Experimental results

In the laboratory, Si (for Ga, 1173 to 1323 K) shows a diffusion prefactor D0 of 60 cm²/s.
According to lab measurements, Th (β, for O, 1723 to 1973 K) has a diffusion prefactor D0 of 0.0013 cm²/s.